What is the band gap of FePS? It is 0.25 eV.

Fe2GeS4's band gap is around 1.36 eV.

How wide is the band gap in KBiFe2O5? It's around 1.6 eV.

CuFeS2 is characterized by a band gap of 0.53 eV.